Experimental results

compound & method & diffusion prefactor D0 [cm²/s] \\
\hline
RbCl (high neutron dose, for Kr, 633 to 973 K) & experiment & 0.00079 \\
PbS (for S, 773 to 1023 K) & experiment & 4.6e-06 \\
U (Im-3m, γ, bcc, for U) & experiment & 0.00117 \\
Li (for Li) & experiment & 0.24 \\
ZrSiO4 (I41/amd, zircon, 4He, natural, radiation dose 1.2e16 alpha/g, for He, along c) & experiment & 111 \\
Cu0.992Sb0.008 (polycrystal, for Cu, 1005 to 1145 K) & experiment & 0.7 \\
Cu (for Cd, 983 to 1309 K) & experiment & 1.2 \\
Fe (for O) & experiment & 0.1 \\
Zr (β, chemical diffusion, for H, 1033 to 1283 K) & experiment & 0.00532 \\
Fe (Im-3m, α, for Au, 973 to 1173 K) & experiment & 31 \\
Fe (Im-3m, α, δ, paramagnetic state, for Co, 1081 to 1794 K) & experiment & 6.4 \\
Ag0.9858Sb0.0142 (for Ag, 823 to 1173 K) & experiment & 0.275 \\
InAs (for Te, 873 to 1173 K) & experiment & 3.43e-05 \\
Al0.10Fe0.90 (polycrystal, α, ferromagnetic state, for Fe, 765 to 941 K) & experiment & 0.06 \\
Be (for Cu, along c, 973 to 1273 K) & experiment & 0.381 \\
FeS (for Fe, 823 to 1243 K) & experiment & 0.003 \\